Measured properties

Task: give the experimental result for FePS (arsenopyrite type, 298 K).
Answer: unit cell c = 5.66 Å

Q: What unit cell has been measured for Mn (P4132, β-Mn (A13))?
A: a = 6.32 Å.